Reported measurements

Experiments find that La0.9Tb0.1NbO4 (powder, monoclinic) has a unit cell of a = 5.55 Å, b = 11.493 Å, c = 5.196 Å. Experiment gives Bi5Cu3S9 a unit cell of a = 13.207 Å, b = 3.993 Å, c = 14.812 Å. Experiment gives NbCoSb (F-43m, half-Heusler, JCPDS reference card) a unit cell of a = 5.897 Å. Experiment gives Pb8Na2(PO4)6 (P63/m, apatite) a unit cell of a = 9.722 Å, c = 7.193 Å.